Laboratory data

By experiment, one obtains for Ge (infrared ATR material) a refractive index of 4.01.
Measurements on AlPO4(H2O)2 (at 589 nm, variscite, aggregate mean) yield a refractive index of 1.58.